Laboratory data

| compound | unit cell, measured |
|---|---|
| Mn3AgN (Pm-3m, Mn4N type, 298 K) | a = 4.019 Å |
| TlI3 (orthorhombic) | a = 6.48 Å, b = 9.45 Å, c = 10.56 Å |
| U0.96Pu0.04O2 (Fm-3m, fluorite) | a = 5.467 Å |
| Cs2CdZnF6 (R-3m, 12L elpasolite, Cs2NaCrF6 type) | a = 6.295 Å, c = 30.3 Å |
| Cr5Te7 (powder, monoclinic distorted NiAs type) | a = 3.93 Å, b = 6.09 Å, c = 6.85 Å |
| CsClO4 (BaSO4 type) | a = 9.82 Å, b = 6 Å, c = 7.79 Å |
| Ca2(SiO3)(OH)2 (hillebrandite) | a = 3.64 Å, b = 16.31 Å, c = 11.83 Å |
| BAs (F-43m, zincblende, 298 K) | a = 4.776 Å |
| Cu3.71Ba4Ge2Te9 (orthorhombic) | a = 8.646 Å, b = 13.53 Å, c = 10.081 Å |
| MgFe0.1Al1.9O4 (Fd-3m, spinel) | a = 8.089 Å |
| Sr10(AsO4)6CO3 (monoclinic A-type carbonate apatite, gamma 119.533 deg) | a = 10.135 Å, b = 20.299 Å, c = 7.358 Å |
| Fe3C (powder, cementite, extracted electrolytically from La-free C-Mn steel) | a = 5.078 Å, b = 6.726 Å, c = 4.532 Å |
| K3Nd(PO4)2 (monoclinic) | a = 9.532 Å, b = 5.631 Å, c = 7.444 Å |
| TmOOH (P-421m) | a = 5.507 Å, c = 5.364 Å |
| AlO(OH) (diaspore) | a = 4.42 Å, b = 9.4 Å, c = 2.84 Å |
| Xe (Fm-3m, fcc, 145 K) | a = 6.309 Å |
| GdFeB4 (YCrB4 type, 298 K) | b = 11.5 Å |
| SrCl2 (cubic) | a = 7 Å |
| Al9Mn3Si (P63/mmc, β (hP26)) | a = 7.513 Å, c = 7.745 Å |
| PdSe2 (distorted pyrite-type orthorhombic) | a = 5.73 Å |
| Mn (cubic (complex), 293 K) | a = 8.912 Å |
| Mg1.4Fe0.6SiS4 (orthorhombic) | b = 7.348 Å, c = 5.901 Å |
| BaFeO2.75 (cubic perovskite) | a = 3.997 Å |
| Fe (Im-3m, bcc (δ), high-temperature phase stable above 1667 K) | a = 2.932 Å |